Experimental results

compound	formation enthalpy (measured) [kJ/mol]
SrI2 (298 K)	-558
CdO (298 K)	-258
Ni0.67H0.33	-0.96
Ca5Hg3 (298 K)	-360
Sb2Te3 (trigonal)	-57
Y5Pb3	-535
ZrN (298 K)	-343
NiBr2 (298 K)	-212
Pt5Se4 (298 K)	-265
FeS (298 K)	-97
CuSeO4(H2O)5 (triclinic)	-1950
SiO2 (P41212, low cristobalite, 298.15 K)	-908
NaCa2Mg4Al3Si6O22F2 (fluorpargasite, 298 K)	-12800
TiO2 (P42/mnm, rutile, 298.15 K)	-940
Ag7TlSe4 (298 K)	-183
SrC2 (298 K)	-75
Se (amorphous, vitreous, relative to gray Se, 298 K)	5
SrCO3 (Pnma, strontianite, 298.15 K)	-1220
CaAl2O4 (orthorhombic)	-2330
PdCl2 (298 K)	-199
V2O3	-1230
SrH2 (298 K)	-180
Mg2Ge	-115
SrCl2 (alpha, 298.15 K)	-829